For ZnIn₂S₄ (hexagonal), the band gap is 2.29 eV. Cu₂MnGeS₄ is a semiconductor with a band gap of about 2.21 eV.